Experimental results

| formula | Young's modulus [GPa], measured |
|---|---|
| U (approximate, depends on manufacture, 473 K) | 179 |